CaB3O3(OH)5(H2O)4 (P21/c, at 589 nm, inyoite, greatest principal value) was studied experimentally, and its refractive index equals 1.517.
As measured, SiO2 (amorphous, film, optical range, approximate) is found to have a refractive index of 1.45.
As measured, Zn2Cu(AsO4)2 (P-1, at 589 nm, stranskiite, middle principal value) is found to have a refractive index of 1.842.
As measured, Ca4(CO3)Si6Al6O24 (at 589 nm, meionite, in the basal plane) is found to have a refractive index of 1.61.
GaSb was studied experimentally, and its refractive index equals 3.82.
Ca3Si2O7 (at 589 nm, rankinite, middle principal value) was studied experimentally, and its refractive index equals 1.644.
LiClO4(H2O)3 (at 589 nm, hexagonal, along c, 298 K) was studied experimentally, and its refractive index equals 1.4384.
As measured, AsI3 (R-3, at 656 nm, D0_5, trigonal, along c) is found to have a refractive index of 2.23.
TiO2 (film, at 640 nm, ALD film, 60 nm thick, 298 K) was studied experimentally, and its refractive index equals 2.3705.
As measured, ThO2 (film, at 550 nm, coating material, approximate wavelength (visible)) is found to have a refractive index of 1.8.
NH4Cl (at 589 nm, solid, 298 K) was studied experimentally, and its refractive index equals 1.64.
KBO2 (at 589 nm, hexagonal, in the basal plane) was studied experimentally, and its refractive index equals 1.526.
ZnGeP2 (I-42d, at 1000 nm, along c) was studied experimentally, and its refractive index equals 3.2954.
As measured, CaSiO3 (at 589 nm, wollastonite, greatest principal value) is found to have a refractive index of 1.634.
CaMn(CO3)2 (R-3, at 589 nm, kutnohorite, in the basal plane) was studied experimentally, and its refractive index equals 1.727.
As measured, SnO2 (film, at 700 nm, hydrolysis-deposited, approximate value) is found to have a refractive index of 2.
As measured, (PbMg0.3333Nb0.6667O3)0.65(PbTiO3)0.35 (at 633 nm, poled along <001>, in the basal plane, 298 K) is found to have a refractive index of 2.602.
As measured, (UO3)2(V2O5)3(H2O)15 (at 589 nm, uvanite, greatest principal value) is found to have a refractive index of 2.057.
Pb0.905La0.095(Zr0.65Ti0.35)0.97625O3 (ceramic, at 633 nm) was studied experimentally, and its refractive index equals 2.5.
CaWO4 (at 589 nm, scheelite, along c) was studied experimentally, and its refractive index equals 1.934.
Pb(UO2)2(PO4)2(H2O)4 (at 589 nm, greatest principal value) was studied experimentally, and its refractive index equals 1.752.
As measured, NaBeSi3O7(OH) (at 589 nm, epididymite, greatest principal value) is found to have a refractive index of 1.546.
ZnS (powder, average over orientations) was studied experimentally, and its refractive index equals 2.37.
As measured, Ag3AsS3 (at 589 nm, proustite, relative to air, in the basal plane) is found to have a refractive index of 3.0877.